{"formula": "Al2BeO4 (Pnma, chrysoberyl, mineral specific gravity)", "source": "measured", "density [g/cm³]": 3.7}
{"formula": "Ti3B4 (orthorhombic, theoretical density)", "source": "measured", "density [g/cm³]": 4.6}
{"formula": "HgS (cinnabar)", "source": "measured", "density [g/cm³]": 8.2}
{"formula": "CaY2Se4 (rhombohedral CaHo2Se4 type)", "source": "measured", "density [g/cm³]": 4.5}